BaTi4O9 (ceramic, 298 K) | experimental | linear thermal expansion coefficient 9.4 10⁻⁶/K
LaAlO3 (rhombohedral perovskite, approximate value) | experimental | linear thermal expansion coefficient 9 10⁻⁶/K
BaZrO3 (Pm-3m, cubic perovskite, approximate value) | experimental | linear thermal expansion coefficient 7 10⁻⁶/K
Ni (film, electrodeposited, sulfamate bath, 293 to 873 K) | experimental | linear thermal expansion coefficient 16 10⁻⁶/K
Te (P3121, trigonal, along c, 293 K) | experimental | linear thermal expansion coefficient -2.3 10⁻⁶/K
YbB6 (293 to 1073 K) | experimental | linear thermal expansion coefficient 5.8 10⁻⁶/K
MgF2 (P42/mnm, sellaite, along c, 310 K) | experimental | linear thermal expansion coefficient 14 10⁻⁶/K
SiO2 (amorphous, 373 to 573 K) | experimental | linear thermal expansion coefficient 0.55 10⁻⁶/K
BaAl2Si2O8 (celsian, mean linear, 293 to 373 K) | experimental | linear thermal expansion coefficient 2.7 10⁻⁶/K
Gd (373 K) | experimental | linear thermal expansion coefficient 9.4 10⁻⁶/K
TaC (293 to 1873 K) | experimental | linear thermal expansion coefficient 7.3 10⁻⁶/K
Au | experimental | linear thermal expansion coefficient 15 10⁻⁶/K
Ni (298 K) | experimental | linear thermal expansion coefficient 13 10⁻⁶/K
SiO2 (amorphous, fused silica, mean over range, 93 to 333 K) | experimental | linear thermal expansion coefficient 0.15 10⁻⁶/K
ZrW2O8 (P213, α) | experimental | linear thermal expansion coefficient -8.7 10⁻⁶/K
Si3N4 (polycrystal, 298 to 1273 K) | experimental | linear thermal expansion coefficient 3.7 10⁻⁶/K